composition	cohesive energy (measured) [kcal/mol]
Xe (fcc)	3.8
Th (heat of sublimation)	138